When BaV2(P2O7)2 (α) is measured, the monoclinic angle β is 103 °.
When ZnTe(N2H4)2 (β) is measured, the monoclinic angle β is 92 °.
Researchers measured TiGeTe6 (monoclinic, 113 K) and found that its monoclinic angle β is 105 °.
When NaVOPO4 (α, monoclinic) is measured, the monoclinic angle β is 115 °.